composition	superconducting temperature (measured) [K]
GdBa2Cu3O7 (oxygen deficient (O7-x))	92
YBa2Cu3O6.5 (approximate)	45
AuAl2 (mean of repeated cooldowns)	0.15982
RhTh (orthorhombic)	0.36
MoC (cubic, unstable)	9.6
Nb3Sn (Pm-3n, A15, maximum value for bulk samples)	18
Pb2Pd	2.95
Ta (zero field)	4.27
Ti0.5Zr0.5 (approximate maximum near 50 at.% Zr, annealed in beta regime, probably martensitic hcp)	1.6
V (Im-3m, bcc)	5.46
Al (film, 30 nm evaporated film, 4 K resistivity 1.9 uohm cm)	1.32
V3Si (Pm-3n, A-15, nonirradiated)	17.4